{"formula": "Mg3B2(OH)6(PO4)2(H2O)6 (at 589 nm, lueneburgite, Lüneburg specimen, middle principal value)", "source": "lab-measured", "refractive index": 1.54}
{"formula": "Ge (approximately 1-5 um wavelength)", "source": "lab-measured", "refractive index": 4}
{"formula": "BaSiO3(H2O)6 (at 589.6 nm, orthorhombic, greatest principal value)", "source": "lab-measured", "refractive index": 1.548}
{"formula": "Sb2O3 (at 500 nm, thin-film databook value)", "source": "lab-measured", "refractive index": 2.1}
{"formula": "CaFeSi2O6 (C2/c, at 589 nm, hedenbergite, middle principal value)", "source": "lab-measured", "refractive index": 1.732}
{"formula": "Ba2NaNb5O15 (Cmm2, at 632.8 nm, orthorhombic tungsten bronze, least principal value, 303 K)", "source": "lab-measured", "refractive index": 2.2177}
{"formula": "Si43N54O3 (amorphous, film, PECVD film at 300 C, Auger composition, hydrogen not counted, 298 K)", "source": "lab-measured", "refractive index": 1.85}
{"formula": "GeO2 (P42/mnm, at 589 nm, rutile type, least principal value)", "source": "lab-measured", "refractive index": 1.99}
{"formula": "Ag3AsS3 (R3c, at 587.6 nm, proustite, along c, 293 K)", "source": "lab-measured", "refractive index": 2.7896}
{"formula": "Y3Sc2Al3O12 (Ia-3d, at 1060 nm, garnet)", "source": "lab-measured", "refractive index": 1.86}
{"formula": "Mn3O4 (at 671 nm, hausmannite, along c)", "source": "lab-measured", "refractive index": 2.15}
{"formula": "KCl (at 60.48 nm)", "source": "lab-measured", "refractive index": 1.02}